Table 2. Band gap of some solids
Material	$E_g$ (eV)
Al4SiO8	7.7
LuAG	7.0
GeO2 (rutile)	4.68
La(OH)SO4	5.18